Measured properties

By experiment, one obtains for TaSe3 a superconducting temperature of 2 K.
Measurements on HgBa2CaCu2O7 (tetragonal, maximum reported Tc) yield a superconducting temperature of 128 K.
Measurements on Be0.7Al0.3 (amorphous, film) yield a superconducting temperature of 6.1 K.
By experiment, one obtains for (Mo0.4Ru0.6)80P20 (amorphous) a superconducting temperature of 4.68 K.
By experiment, one obtains for Nb3Rh0.05Au0.95 (Pm-3n, Cr3Si type) a superconducting temperature of 11 K.
Measurements on HoMo6S8 (Chevrel phase, rhombohedral, upper transition, re-entrant superconductor) yield a superconducting temperature of 1.82 K.
Measurements on EuBa2Cu3O7 (Pmmm, ceramic, orthorhombic YBa2Cu3O7 type, zero resistance) yield a superconducting temperature of 93 K.
By experiment, one obtains for Pb0.6Tl0.4 (approximate value) a superconducting temperature of 5.8 K.
Measurements on LaRu4P12 (filled skutterudite, onset, HPHT-synthesised) yield a superconducting temperature of 7 K.
Measurements on Ba2SmCu3O7 (orthorhombic 1-2-3 perovskite, transition midpoint; oxygen content printed as 6+x, O7 nominal) yield a superconducting temperature of 85 K.
Measurements on C (Fd-3m, film, diamond, heavily boron-doped) yield a superconducting temperature of 4.8 K.
Measurements on Nb0.8B2 (P6/mmm, polycrystal, AlB2 type, arc-melted, not annealed) yield a superconducting temperature of 3.7 K.
By experiment, one obtains for Mo2N (hexagonal, onset, approximate) a superconducting temperature of 6 K.
Measurements on Fe3Si5Y2 (Sc2Fe3Si5 type) yield a superconducting temperature of 2.4 K.
By experiment, one obtains for La a superconducting temperature of 4.87 K.
Measurements on La1.81Sr0.19CuO4 (zero field) yield a superconducting temperature of 34 K.
Measurements on Cr (film, ion-beam sputtered with Ar, gas incorporated) yield a superconducting temperature of 0.6 K.
By experiment, one obtains for LaFe0.89Co0.11AsO (1111-type) a superconducting temperature of 14 K.
By experiment, one obtains for UPd2Al3 (hexagonal) a superconducting temperature of 2 K.
By experiment, one obtains for RhTe2 (Pa-3, C2) a superconducting temperature of 1.51 K.
Measurements on Mo5RuTe8 (PbMo6S8 type, approximate value) yield a superconducting temperature of 2 K.
Measurements on Ta (film, vapour-quenched disordered film, not bulk) yield a superconducting temperature of 2 K.
By experiment, one obtains for Bi26Tl74 (disordered state) a superconducting temperature of 4.4 K.
By experiment, one obtains for Zr75Rh25 (amorphous, liquid quenched) a superconducting temperature of 4.55 K.
By experiment, one obtains for ErBa2Cu3O7 a superconducting temperature of 92 K.
Measurements on Nb3Al (Pm-3n, film, A15, as-deposited, evaporated) yield a superconducting temperature of 16.3 K.
Measurements on Sn (zero-disorder value) yield a superconducting temperature of 3.72 K.
By experiment, one obtains for NbC0.948 a superconducting temperature of 10.6 K.
Measurements on Ti2InN (P63/mmc, polycrystal, Cr2AlC type) yield a superconducting temperature of 7.3 K.
By experiment, one obtains for Sc3Ir4Sn13 (Pr3Rh4Sn13 type, cP40) a superconducting temperature of 1.1 K.
Measurements on Ir2Sr (Fd-3m, C15) yield a superconducting temperature of 5.7 K.
By experiment, one obtains for Nb3Ge (amorphous, film, approximate; sputtered onto room-temperature substrate) a superconducting temperature of 3.3 K.